Experimental results

When Pd3Yb (293 K) is measured, the linear thermal expansion coefficient is 10.8 10⁻⁶/K.

When Co (Fm-3m, fcc) is measured, the linear thermal expansion coefficient is 13.5 10⁻⁶/K.

When ZnO (ceramic, 0.5% porosity, 298 K) is measured, the linear thermal expansion coefficient is 3 10⁻⁶/K.

Researchers measured LaB6 (mean from 293 K to between 773 and 1073 K, 293 K) and found that its linear thermal expansion coefficient is 6.4 10⁻⁶/K.